| compound | magnetic order, measured |
|---|---|
| HoNi4B (1.6 K) | ferrimagnetic |